Reported measurements

| composition | diffusion prefactor D0 [cm²/s], experimental |
|---|---|
| InSb (average D typical of high concentration, Q 1.2 eV, for Cd) | 0.00013 |
| InP (for Au) | 0.00014 |